Measured properties

formula & method & valence band width [eV] \\
\hline
InAs (lowest valence band at zone centre to valence band maximum) & experiment & 12.3 \\
PbSe (upper valence band, approximate) & experiment & 5 \\
MgO (O 2p band, approximate) & experiment & 5 \\
InAs & experiment & 12.3 \\
VO2 (P42/mnm, rutile, metallic phase, whole occupied V 3d plus O 2p band below Fermi energy, approximate) & experiment & 8.5 \\
Na & experiment & 2.5 \\
GaAs (Γ1 valence band bottom to band top) & experiment & 13.8 \\
Al (occupied conduction band width (Fermi energy), approximate) & experiment & 10.7 \\